| formula | linear thermal expansion coefficient [10⁻⁶/K], experimental |
|---|---|
| GaAs (smoothed curve through literature data, 600 K) | 6.6 |
| PbO2 (along c, 300 K) | 9.3 |
| YPO4 (I41/amd, zircon, along c, 293 to 793 K) | 5.9 |
| Li (Im-3m, bcc, 393 to 453 K) | 58 |
| CsAlSi2O6 (ceramic, pollucite, sintered natural pollucite) | 2.4 |
| Tb (P63/mmc, hcp, in the basal plane) | 9.1 |
| ThS (273 to 373 K) | 9.2 |
| Ca(OH)2 (portlandite, in the basal plane, 298 K) | 9.8 |
| Mg2Al4Si5O18 (ceramic, cordierite, technical ceramic, typical grade, 300 to 600 K) | 2 |
| Si3N4 (β, 293 K) | 1.4 |
| Al2O3 (ceramic, >99% purity, sintered) | 8 |
| SnO2 (P42/mnm, cassiterite, along c, 313 K) | 3.9 |
| Pu (polycrystal, δ' (body-centered tetragonal), ordinary purity, mean over delta-prime range, along a) | 330 |
| Pt (at 273 or 293 K) | 8.9 |
| Ni (289 to 523 K) | 14 |
| KPb2Br5 (monoclinic, along b) | 36 |
| ZnTe (298 K) | 8.3 |
| U (polycrystal, 100 K) | 10 |
| U (polycrystal, 800 K) | 24 |
| SiC (β, whisker, supplier's data) | 4.7 |
| Ce | 6 |
| Mg2SiO4 (olivine, mean over high-temperature range, along a) | 8.7 |
| (ZrO2)0.92(Y2O3)0.08 (298 to 1273 K) | 11 |
| C (Fd-3m, diamond, mean linear coefficient, alpha_1000) | 3.5 |
| MoSi2 (tetragonal, 300 to 1773 K) | 9.2 |
| SiC (ceramic, high-resistivity insulating substrate ceramic, 298 to 673 K) | 3.7 |
| MgF2 (in the basal plane, 600 K) | 13 |
| Rh (873 K) | 11 |
| Cu (Fm-3m, fcc, 298 to 1356 K) | 22 |
| ZrSi | 8.3 |
| MgF2 (in the basal plane, 500 K) | 12 |
| Si3N4 (298 to 1773 K) | 3.7 |